Values from experiment

## Au0.92Zn0.08 (ordered solid solution)
Measured results
resistivity: 9.6 μΩ cm

## Nb (293 K)
Measured results
resistivity: 13 μΩ cm

## Co (293 K)
Measured results
resistivity: 5.9 μΩ cm

## Au0.979Co0.021 (80 K)
Measured results
resistivity: 12 μΩ cm

## K (residual resistivity subtracted, 200 K)
Measured results
resistivity: 4.3 μΩ cm

## Be (P63/mmc, hcp, 293 K)
Measured results
resistivity: 3.8 μΩ cm

## As
Measured results
resistivity: 34 μΩ cm

## Ag (Fm-3m, fcc, printed as conductivity, 293 K)
Measured results
resistivity: 1.6 μΩ cm

## Ca (polycrystal, 200 K)
Measured results
resistivity: 2.2 μΩ cm

## Fe (polycrystal, 500 K)
Measured results
resistivity: 24 μΩ cm

## CeFeAsO (300 K)
Measured results
resistivity: 4900 μΩ cm

## Ni (conductivity)
Measured results
resistivity: 7.3 μΩ cm

## Ca70Al27Au3 (amorphous, metallic glass)
Measured results
resistivity: 210 μΩ cm

## C (graphite, conductivity, imperfect natural crystal, in the basal plane, 298 K)
Measured results
resistivity: 38 μΩ cm

## Ni0.774Fe0.184Cr0.042 (nominal composition)
Measured results
resistivity: 65 μΩ cm

## MoSi2 (tetragonal, 293 K)
Measured results
resistivity: 20 μΩ cm

## Ag0.198Pd0.802 (80 wt% Pd, 298 K)
Measured results
resistivity: 31 μΩ cm

## Ag (99.98% pure, 291 K)
Measured results
resistivity: 1.6 μΩ cm

## Y (P63/mmc, α, 298 K)
Measured results
resistivity: 55 μΩ cm

## Re (1800 K)
Measured results
resistivity: 96 μΩ cm

## Ru (600 K)
Measured results
resistivity: 16 μΩ cm

## Cu (15 um foil)
Measured results
resistivity: 1.7 μΩ cm

## Au0.93Pt0.07 (single-phase solid solution)
Measured results
resistivity: 12 μΩ cm

## Nb2Al (293 K)
Measured results
resistivity: 135 μΩ cm